Experiments find that Na (298 K) has a heat capacity of 28.24 J/(mol K).
Experiment gives Zn (polycrystal, pure, soft, cast, 296 K) a heat capacity of 25 J/(mol K).
Experiment gives Mg3Si4O10(OH)2 (talc) a heat capacity of 334 J/(mol K).
Experiment gives GeTe (298 K) a heat capacity of 52.51 J/(mol K).
Experiments find that TiC has a heat capacity of 33 J/(mol K).
Experiment gives Nb (standard conditions) a heat capacity of 24.6 J/(mol K).
Experiment gives Au (at 273 or 293 K) a heat capacity of 25.6 J/(mol K).
Experiments find that Al (99.5% commercial purity, 293 K) has a heat capacity of 24.8 J/(mol K).
Experiments find that Al2S3 (α (hexagonal), 298.15 K) has a heat capacity of 105.06 J/(mol K).
Experiments find that CaH2 (Pnma, 298.15 K) has a heat capacity of 41 J/(mol K).
Experiment gives GaTe (C2/m, 298 K) a heat capacity of 49.4 J/(mol K).
Experiments find that Zr0.82Y0.18O1.91 (298 K) has a heat capacity of 57 J/(mol K).
Experiment gives CuSe (α, 298.15 K) a heat capacity of 50.3 J/(mol K).
Experiment gives Y2O3 (Ia-3) a heat capacity of 103 J/(mol K).
Experiment gives Si (metallic (crystalline), 291 K) a heat capacity of 20.1 J/(mol K).
Experiments find that MoO2 (296 K) has a heat capacity of 55.83 J/(mol K).
Experiments find that Al (273 to 373 K) has a heat capacity of 25.5 J/(mol K).
Experiment gives Cu3N (constant value over the range, 273 to 373 K) a heat capacity of 90.8 J/(mol K).
Experiments find that W (mean over 0 to 100 C, 273 to 373 K) has a heat capacity of 26.2 J/(mol K).
Experiment gives Hg2SO4 (273 K) a heat capacity of 128 J/(mol K).
Experiments find that Zr (P63/mmc, hcp, commercially pure (unalloyed reactor grade and grade 702)) has a heat capacity of 26 J/(mol K).
Experiments find that Te (hexagonal) has a heat capacity of 25.5 J/(mol K).
Experiments find that Re (298 K) has a heat capacity of 25.49 J/(mol K).
Experiment gives Gd (near ferromagnetic transition, 298 K) a heat capacity of 37 J/(mol K).
Experiment gives CaSO4 (soluble α, 298.15 K) a heat capacity of 100 J/(mol K).
Experiments find that Nb (Im-3m, bcc, 293 K) has a heat capacity of 25.2 J/(mol K).
Experiments find that Ru (298 K) has a heat capacity of 24 J/(mol K).
Experiment gives TiAl a heat capacity of 48.6 J/(mol K).
Experiments find that Ba2SiO4 (296.34 K) has a heat capacity of 134.7 J/(mol K).
Experiment gives Al (rounded engineering mean value, 293 K) a heat capacity of 24.9 J/(mol K).
Experiment gives C (diamond, 283 K) a heat capacity of 5.68 J/(mol K).
Experiments find that MgFe2O4 (magnesioferrite, 298 K) has a heat capacity of 137.78 J/(mol K).